| composition | Poisson's ratio, measured |
|---|---|
| SiC (ceramic, sintered, 1473 K) | 0.192 |
| LiH (polycrystal, 7Li isotope, 298 K) | 0.086 |
| CaF2 (Fm-3m) | 0.29 |
| Al (nominal value for aluminium and its alloys) | 0.33 |